Laboratory data

[experimental] K3Yb(SO4)3 (structure type 3, monoclinic, unique axis c, Bb setting): unit cell = a = 10.391 Å, b = 8.997 Å, c = 14.66 Å
[experimental] FeTe (hexagonal): unit cell = a = 3.808 Å, c = 5.662 Å
[experimental] Li5AuO4 (powder, Li2PdO2 type): unit cell = a = 3.673 Å, b = 9.505 Å, c = 2.94 Å
[experimental] ZrC (cubic): unit cell = a = 4.698 Å
[experimental] SrF2 (Fm-3m, fluorite): unit cell = a = 5.81 Å
[experimental] WCl5: unit cell = a = 17.3 Å, b = 17.6 Å, c = 6.07 Å
[experimental] LaNi5 (powder, minority phase in La-Mg-Ni alloy): unit cell = a = 5.036 Å
[experimental] Na: unit cell = a = 4.28 Å
[experimental] Cu2CdSnS4 (tetragonal): unit cell = a = 5.581 Å
[experimental] Tl (β, cI2, above 230 °C): unit cell = a = 3.879 Å
[experimental] U3O7 (β, tetragonal): unit cell = a = 5.371 Å, c = 5.532 Å
[experimental] Ce0.2Na0.8Fe2As2 (I4/mmm, ThCr2Si2 type): unit cell = a = 3.841 Å, c = 12.239 Å
[experimental] LiAl(PO4)(OH) (montebrasite): unit cell = a = 6.713 Å, b = 7.708 Å, c = 7.019 Å
[experimental] Th2Si3 (P6/mmm, hexagonal): unit cell = a = 3.985 Å, c = 4.22 Å
[experimental] Cu2.8Mo6Se8 (R-3, rhombohedral, hexagonal axes): unit cell = c = 10.73 Å
[experimental] Pb5(OH)5Cu(S2O3)3(H2O)2 (steverustite): unit cell = a = 12.563 Å, b = 8.896 Å, c = 18.013 Å
[experimental] GdIr3B2 (ErIr3B2 type): unit cell = a = 5.466 Å, b = 9.473 Å, c = 3.092 Å
[experimental] Mn2SiSe4 (orthorhombic): unit cell = b = 7.777 Å
[experimental] Fe0.3Co0.7 (Im-3m, bcc): unit cell = a = 2.84 Å
[experimental] TiMo1.96 (Im-3m, powder, bcc, nominal composition, hydrogen-free, annealed, 298 K): unit cell = a = 3.161 Å
[experimental] Fe1.21Ni1.44Te2 (R3m, high-temperature rhombohedral (Fe,Ni)3Te2(h)): unit cell = a = 3.976 Å, c = 20.52 Å
[experimental] Er6MnGe2S14 (hexagonal): unit cell = c = 5.803 Å
[experimental] InGeTe2 (cubic): unit cell = a = 6.02 Å
[experimental] CaTh(PO4)2 (brabantite): unit cell = a = 6.726 Å, b = 6.933 Å, c = 6.447 Å
[experimental] Pm2O3 (hexagonal): unit cell = a = 3.802 Å, c = 5.954 Å
[experimental] Mg10Si3O14(OH)4 (superhydrous phase B, 300 K): unit cell = b = 14 Å
[experimental] LiThF5 (I41/a, tetragonal): unit cell = a = 15.2 Å, c = 6.6 Å
[experimental] Li0.9CoO2 (R-3m): unit cell = a = 2.817 Å, c = 14.08 Å
[experimental] Ca3(PO4)2 (α-TCP): unit cell = a = 12.859 Å, b = 27.354 Å, c = 15.222 Å
[experimental] ErFe10Mo2 (I4/mmm, ThMn12 type): unit cell = a = 8.517 Å, c = 4.785 Å
[experimental] Cu3Bi(SeO3)2O2Cl (francisite): unit cell = a = 6.354 Å, b = 9.63 Å, c = 7.22 Å
[experimental] CoRb4(P3O9)2(H2O)6: unit cell = a = 13.216 Å, b = 11.059 Å, c = 10.026 Å